Measured properties

YBa2(Cu0.975Zn0.025)3O7 (Pmmm) was studied experimentally, and its density equals 6.39 g/cm³.

As measured, CoFe2O4 (inverse spinel) is found to have a density of 5.32 g/cm³.

CsScPdF6 (cubic) was studied experimentally, and its density equals 4.18 g/cm³.

GdN (Fm-3m, NaCl type) was studied experimentally, and its density equals 9.1 g/cm³.

CsCaBrI2 (Eu-doped) was studied experimentally, and its density equals 3.9 g/cm³.

As measured, Mn2Al2H3O(OH)(SiO4)(Si2O7) (sursassite) is found to have a density of 3.252 g/cm³.

As measured, MgAl2O4 (Fd-3m, spinel) is found to have a density of 3.55 g/cm³.

As measured, Cs2O2 (Immm, powder) is found to have a density of 4.74 g/cm³.

RbCl (Fm-3m, halite type) was studied experimentally, and its density equals 2.8 g/cm³.

As measured, Ca(BO2)2 (Pbcn, X-ray density) is found to have a density of 2.715 g/cm³.

As measured, CoGe1.5Se1.5 (cubic, directly measured density) is found to have a density of 6.62 g/cm³.

As measured, Ag3AsS3 (R3c, proustite) is found to have a density of 5.51 g/cm³.

As measured, Cu2O (Pn-3m, cuprite, 299 K) is found to have a density of 6.104 g/cm³.

Fe3C was studied experimentally, and its density equals 7.66 g/cm³.

Tm2S3 was studied experimentally, and its density equals 6.27 g/cm³.

NaNO3 (printed as specific gravity) was studied experimentally, and its density equals 2.26 g/cm³.

NaCl0.37Br0.63 (Fm-3m, rock salt, X-ray density, 300 K) was studied experimentally, and its density equals 2.883 g/cm³.

CuPb2(AsO4)(SO4)(OH) (arsentsumebite, experimental) was studied experimentally, and its density equals 6.46 g/cm³.

Cr (288 K) was studied experimentally, and its density equals 7.138 g/cm³.

As measured, Sn (body-centred tetragonal, 293 K) is found to have a density of 7.29 g/cm³.

MgCr2O4 (Fd-3m, spinel) was studied experimentally, and its density equals 4.4 g/cm³.

As measured, P4S5 (P21, from X-ray data) is found to have a density of 2.15 g/cm³.

As measured, UNF (powder, tetragonal) is found to have a density of 10.01 g/cm³.

As measured, Fe75P15C10 (amorphous, 298 K) is found to have a density of 6.95 g/cm³.

As measured, Cu2S (I, hi-digenite, cubic, natural mineral, 738 K) is found to have a density of 5.632 g/cm³.

Li2BeSiO4 (Pc, liberite, from X-ray cell) was studied experimentally, and its density equals 2.69 g/cm³.

UO2 (uraninite, synthetic) was studied experimentally, and its density equals 10.95 g/cm³.

As measured, Pd5As2 (polycrystal) is found to have a density of 10.64 g/cm³.

As measured, CaMnSiO4 (glaucochroite, orthorhombic) is found to have a density of 3.4 g/cm³.

As measured, Bi2MoO6 (γ'', X-ray density) is found to have a density of 7.85 g/cm³.

Pb3(OH)2Cl4 (fiedlerite, given as specific gravity) was studied experimentally, and its density equals 5.88 g/cm³.

As measured, Be (I-70 grade, 298 K) is found to have a density of 1.85 g/cm³.